[experimental] Al (298 K): standard entropy = 28.24 J/(mol K)
[experimental] Mn(OH)2 (amorphous, precipitated): standard entropy = 99.16 J/(mol K)
[experimental] VO0.86 (298 K): standard entropy = 32.28 J/(mol K)
[experimental] Nb2N (298 K): standard entropy = 67 J/(mol K)
[experimental] Na2SO3 (P-3, 298 K): standard entropy = 145.94 J/(mol K)
[experimental] MnCO3 (rhodochrosite, natural sample, 99.4% Mn on cation site, 298.15 K): standard entropy = 98.03 J/(mol K)
[experimental] PbO (red, 298 K): standard entropy = 66.5 J/(mol K)
[experimental] Sb (rhombohedral, marked uncertain, 298 K): standard entropy = 45.7 J/(mol K)
[experimental] Gd (298 K): standard entropy = 66.2 J/(mol K)
[experimental] Pu (298.15 K): standard entropy = 54.46 J/(mol K)
[experimental] SnS2 (berndtite, 298 K): standard entropy = 87.5 J/(mol K)
[experimental] CrF3 (298 K): standard entropy = 93.9 J/(mol K)
[experimental] CdSiP2: standard entropy = 122.2 J/(mol K)
[experimental] SnCl2 (298 K): standard entropy = 132 J/(mol K)
[experimental] CaSeO4(H2O)2: standard entropy = 221.75 J/(mol K)
[experimental] Y (298 K): standard entropy = 44.788 J/(mol K)
[experimental] ScN (cubic, 298 K): standard entropy = 29.7 J/(mol K)
[experimental] TiCl2 (298 K): standard entropy = 87 J/(mol K)
[experimental] FeCl2 (trigonal): standard entropy = 118 J/(mol K)
[experimental] Cr (bcc, 298 K): standard entropy = 23.8 J/(mol K)
[experimental] SiO2 (coesite): standard entropy = 40 J/(mol K)
[experimental] Fe (alpha): standard entropy = 27.32 J/(mol K)
[experimental] CaHPO4(H2O)2 (298 K): standard entropy = 189 J/(mol K)
[experimental] Mg (hcp, 298 K): standard entropy = 32.66 J/(mol K)